Values from experiment

Experiment gives Li2C2 (Immm, orthorhombic, 298.15 K) a formation enthalpy of -59.5 kJ/mol.